## Tl2CaFe(NO2)6 (J2_1 or related cubic structure)
Measured results
unit cell: a = 10.32 Å

## Ti3AlC2 (312 MAX phase)
Measured results
unit cell: a = 3.075 Å, c = 18.578 Å

## CuAlO2
Measured results
unit cell: a = 2.864 Å, c = 16.95 Å

## Ca3Zn3Te2O12 (cubic)
Measured results
unit cell: a = 12.58 Å

## La2CuO4 (I4/mmm, tetragonal I4/mmm, 528 K)
Measured results
unit cell: a = 3.812 Å, c = 13.219 Å

## NiS (β, hexagonal)
Measured results
unit cell: a = 9.62 Å

## Mn50Ni41Sn9 (powder, 7M martensite superstructure, post-annealed, 298 K)
Measured results
unit cell: a = 4.304 Å, b = 5.984 Å, c = 42.223 Å

## Cu0.875SnCrS4 (cubic)
Measured results
unit cell: a = 10.174 Å

## KHg11 (cubic)
Measured results
unit cell: a = 9.645 Å

## ZnP2 (primitive tetragonal)
Measured results
unit cell: a = 5.08 Å, c = 18.69 Å

## MnGa (monoclinic)
Measured results
unit cell: a = 25.9 Å, b = 12.5 Å, c = 11.5 Å

## Al0.35Ga0.65N (film, compressively strained epilayer, 27% relaxed, MBE)
Measured results
unit cell: a = 3.159 Å, c = 5.115 Å

## Na3GaP3O9N (cubic)
Measured results
unit cell: a = 9.35 Å

## MgZn2 (η, hexagonal)
Measured results
unit cell: a = 5.221 Å, c = 8.567 Å

## UN1.75 (Fm-3m, CaF2 type)
Measured results
unit cell: a = 5.31 Å

## Ca10(PO4)6CO3 (apatite, pseudohexagonal cell, gamma 120.36 deg)
Measured results
unit cell: a = 9.557 Å, c = 6.872 Å

## SnZn2O4 (Fd-3m, H1_1 (spinel type))
Measured results
unit cell: a = 8.65 Å

## PtMn3 (Pm-3m, L1_2)
Measured results
unit cell: a = 3.836 Å

## Ta3O7F (orthorhombic)
Measured results
unit cell: b = 10.496 Å

## Zr0.8792Y0.2416O2.1208 (cubic, 12.08 mol% Y2O3)
Measured results
unit cell: a = 5.146 Å

## Ca0.8Li0.3Al10.7O17 (R-3m, film, β''-Al2O3 type, single-crystal film)
Measured results
unit cell: a = 5.607 Å, c = 33.47 Å

## SrVO3 (cubic perovskite)
Measured results
unit cell: a = 3.842 Å

## Mg3Sb2 (D5_2)
Measured results
unit cell: a = 4.573 Å, c = 7.229 Å

## La4(SiO4)3 (P63/m)
Measured results
unit cell: a = 9.69 Å, c = 7.17 Å